composition, source, refractive index
"Ca3Fe2(SiO4)3 (Ia-3d, at 589 nm, andradite)", experimental, 1.887
"Mg2Al3Si5AlO18 (at 589 nm, cordierite, middle principal value)", experimental, 1.525
"As2Se3 (amorphous, at 1060 nm, 298 K)", experimental, 2.9
Ag (at 250 nm), experimental, 1.49
"NH4H2PO4 (at 550 nm, in the basal plane)", experimental, 1.522
"TiO2 (at 589 nm, anatase, along c)", experimental, 2.5
"(CaO)3(Al2O3)3.5(SiO2)3(P2O5)2(H2O)18 (P6/mmm, at 589 nm, perhamite, along c)", experimental, 1.577
CdTe (at 488 nm), experimental, 3.16
"KAl3Si3O10(OH)2 (at 589 nm, muscovite, greatest principal value)", experimental, 1.5997
MgF2 (at 1550 nm), experimental, 1.371
"Be3Al2Si6O18 (at 589 nm, beryl, mean index, emerald variety)", experimental, 1.575
"Na2SiO3(H2O)6 (at 589 nm, least principal value)", experimental, 1.465